Values from experiment

Cu (for Ga, 1153 to 1353 K) | measured | diffusion prefactor D0 0.52 cm²/s